Researchers measured Al2O3 (ceramic, transparent lamp tube, mean value) and found that its linear thermal expansion coefficient is 8 10⁻⁶/K.

When Nb (instantaneous, 573 K) is measured, the linear thermal expansion coefficient is 7.38 10⁻⁶/K.